Reported measurements

Experiments find that LiBr has a heat of fusion of 4 kcal/mol.
Experiments find that C3O2 has a heat of fusion of 1.291 kcal/mol.
Experiments find that VSi2 has a heat of fusion of 37.8 kcal/mol.
Experiments find that Zn has a heat of fusion of 1.76 kcal/mol.
Experiment gives Al a heat of fusion of 2.49 kcal/mol.
Experiment gives EuCl3 a heat of fusion of 12.2 kcal/mol.
Experiments find that Li2SiO3 has a heat of fusion of 7.21 kcal/mol.
Experiment gives Tm a heat of fusion of 4.4 kcal/mol.
Experiment gives PH3 a heat of fusion of 0.27 kcal/mol.
Experiments find that Ga (I) has a heat of fusion of 1.336 kcal/mol.
Experiments find that Ti has a heat of fusion of 3.8 kcal/mol.
Experiment gives Tb (β) a heat of fusion of 2.58 kcal/mol.
Experiment gives NaF a heat of fusion of 8.03 kcal/mol.
Experiment gives AuPb2 a heat of fusion of 5.73 kcal/mol.
Experiment gives GaCl3 a heat of fusion of 2.75 kcal/mol.
Experiments find that NO (solid, triple point) has a heat of fusion of 0.55 kcal/mol.
Experiment gives TiCl4 a heat of fusion of 2.33 kcal/mol.
Experiments find that ClO3F (solid) has a heat of fusion of 0.916 kcal/mol.
Experiment gives Al2O3 (R-3c, α) a heat of fusion of 28.3 kcal/mol.
Experiments find that Te has a heat of fusion of 4.28 kcal/mol.
Experiment gives SO3 (asbestos-like, stable) a heat of fusion of 6.2 kcal/mol.
Experiment gives LiH (Fm-3m, rock-salt) a heat of fusion of 5.095 kcal/mol.
Experiments find that Ge has a heat of fusion of 8.35 kcal/mol.
Experiments find that AgNO3 has a heat of fusion of 2.58 kcal/mol.